KMgV5O14(H2O)8 (P-1, hummerite, calculated from X-ray cell) by measurement -> density 2.53 g/cm³
CsBr (cubic, 77 K) by measurement -> density 4.629 g/cm³
BaVS3 (P63/mmc, hexagonal) by measurement -> density 4.28 g/cm³
Ca3Fe2(SiO4)3 (Ia-3d, andradite (garnet)) by measurement -> density 3.9 g/cm³
Ce3S4 (I-43d, Th3P4 type) by measurement -> density 5.675 g/cm³
Ni3(AsO4)2 (P21/c, xanthiosite, X-ray density) by measurement -> density 5.388 g/cm³
(NH4)2SnCl6 (292 K) by measurement -> density 2.4 g/cm³
CaMg(H2O)4Fe(OH)(PO4)2 (Pcca, segelerite) by measurement -> density 2.67 g/cm³
KMnBr3 (Pnma, powder, NH4CdCl3 type, 298 K) by measurement -> density 3.85 g/cm³
LaB6 (calculated from lattice constant) by measurement -> density 4.715 g/cm³
SnO2 (298 K) by measurement -> density 6.95 g/cm³
InVSe2O8 (Pm, calculated from cell) by measurement -> density 4.498 g/cm³
ZrB2 (P6/mmm, AlB2 type) by measurement -> density 6.2 g/cm³
Pt (initial density of shock-wave samples) by measurement -> density 21.4 g/cm³
Al2TiO5 (theoretical (X-ray) density) by measurement -> density 3.73 g/cm³
Ce2C3 by measurement -> density 6.97 g/cm³
Cu6Ag2Pb25Bi26S68 (neyite, calculated from X-ray cell) by measurement -> density 7.16 g/cm³
MoC (fcc) by measurement -> density 9.15 g/cm³
Tl2O (rhombohedral) by measurement -> density 10.36 g/cm³
NaOCN (298 K) by measurement -> density 1.89 g/cm³
Pb5(PO4)3Cl (pyromorphite) by measurement -> density 6.7 g/cm³
BAs (cubic) by measurement -> density 5.22 g/cm³
U (orthorhombic) by measurement -> density 19.12 g/cm³
Mg3Si4O10(OH)2 (talc) by measurement -> density 2.7 g/cm³
B (tetragonal) by measurement -> density 2.365 g/cm³
Mg3Al2(SiO4)3 (Ia-3d, garnet, given as specific gravity) by measurement -> density 3.56 g/cm³
C (Fd-3m, diamond, average specific gravity) by measurement -> density 3.52 g/cm³
Al (polycrystal, >99.5% pure, annealed, 298 K) by measurement -> density 2.71 g/cm³
S (orthorhombic, given as specific gravity) by measurement -> density 2 g/cm³
CsCdInTe3 (C2/c, monoclinic) by measurement -> density 5.195 g/cm³
Pb2SeO4 (monoclinic, directly measured density) by measurement -> density 6.99 g/cm³
Ca3Al2Si3O12 (Ia-3d, grossular, garnet, 99 mol% grossular, 298 K) by measurement -> density 3.602 g/cm³